Laboratory data

According to lab measurements, CdTe ((111) face, PbTe on CdTe(111)B, with PbTe) has a size of the conduction band offset of 1.1 eV. According to lab measurements, In0.53Ga0.47As (n-N isotype heterojunction, with InP, InP's edge is higher, 88 K) has a size of the conduction band offset of 0.21 eV. According to lab measurements, MgO (film, MBE film, with GaN, MgO's edge is higher) has a size of the conduction band offset of 3.2 eV. In the laboratory, In0.52Al0.48As (with In0.7Ga0.3As, In0.52Al0.48As's edge is higher) shows a size of the conduction band offset of 0.62 eV. According to lab measurements, LuAlO3 (film, hexagonal, with Si, LuAlO3's edge is higher) has a size of the conduction band offset of 2 eV. In the laboratory, In0.52Al0.48As (with In0.53Ga0.47As, 298 K) shows a size of the conduction band offset of 0.5 eV.